Bi12.2Co12.8O40 (I23, powder, gamma-Bi2O3 type (bcc), oxygen content nominal, 40-delta with delta undetermined) by measurement -> unit cell a = 10.19 Å
Nb4.92Ta6.08S4 by measurement -> unit cell a = 31.21 Å, b = 3.35 Å, c = 9.59 Å
LaYbO3 (orthorhombic) by measurement -> unit cell a = 6.01 Å, b = 5.81 Å, c = 8.39 Å
CaMo6S8 (R-3, rhombohedral, hexagonal axes) by measurement -> unit cell a = 9.19 Å, c = 11.29 Å
Al3Fe (orthorhombic) by measurement -> unit cell c = 8.08 Å
AgBr (673 K) by measurement -> unit cell a = 5.94 Å
LiFePO4 (powder, triphylite (olivine)) by measurement -> unit cell a = 6.02 Å, b = 10.39 Å, c = 4.72 Å
Nb2Al (P42/mnm, FeCr (sigma) type) by measurement -> unit cell c = 5.17 Å
Ca3SiO5 (M Ia (monoclinic), stabilised with 0.9% Al2O3, 0.5% Fe2O3, 0.2% MgO; orthohexagonal pseudo-cell) by measurement -> unit cell a = 12.24 Å, b = 7.09 Å, c = 25.07 Å
Mo45Ni32Ge23 by measurement -> unit cell a = 11.15 Å, c = 20.11 Å
Al4Si4O10(OH)8 (nacrite 2M2) by measurement -> unit cell a = 8.91 Å, b = 5.15 Å, c = 15.7 Å
Cu2FeSn3S8 (rhodostannite, tetragonal) by measurement -> unit cell c = 10.34 Å
TmFe6Sn6 (P6/mmm, YCo6Ge6 type) by measurement -> unit cell a = 5.37 Å, c = 4.43 Å
LaNi4.6Al0.4H5 by measurement -> unit cell a = 5.36 Å
SnPd (MnP type (B31)) by measurement -> unit cell a = 3.86 Å, b = 6.12 Å, c = 6.31 Å
Fe(NH3)6I2 (J1_1 type) by measurement -> unit cell a = 10.99 Å
SiO2 (P6222, β) by measurement -> unit cell a = 5.02 Å, c = 5.48 Å
Ca2FeAl2(SiO4)(Si2O7)O(OH) (epidote) by measurement -> unit cell a = 8.91 Å, b = 5.64 Å, c = 10.16 Å
Ni (Fm-3m, ccp) by measurement -> unit cell a = 3.51 Å
Ca2BeSi2O7 (jeffreyite) by measurement -> unit cell a = 14.9 Å, b = 14.9 Å, c = 40.41 Å
NaMg1.6Fe1.4Al6(BO3)3Si6O18(OH)4 (R3m, powder, tourmaline, natural sample, small Fe3+ fraction) by measurement -> unit cell a = 15.95 Å, c = 7.15 Å
LaPO4(H2O)0.5 (hexagonal LaPO4.1/2H2O type) by measurement -> unit cell a = 7.08 Å, c = 6.47 Å
Y2Co14B (P42/mnm, tetragonal, 298 K) by measurement -> unit cell a = 8.6 Å
NaAl(PO4)F (lacroixite, monoclinic) by measurement -> unit cell a = 6.42 Å